Measured properties

By experiment, one obtains for SrUO3 (perovskite, from unit-cell volume) a density of 7.78 g/cm³.